Measured properties

## Gd0.95Tb0.75Er1.3Al0.5Fe4.5O12 (Ia-3d, garnet)
Measured results
magnetic order: ferrimagnetic